Q: What density has been measured for La2Zr2O7 (Fd-3m)?
A: 5940 kg/m³.

Q: What density has been measured for Np (α, 298 K)?
A: 20480 kg/m³.

Task: give the experimental result for (ZrO2)0.879(Y2O3)0.121 (cubic).
Answer: density 5932 kg/m³

Task: give the experimental result for Mg.
Answer: density 1736 kg/m³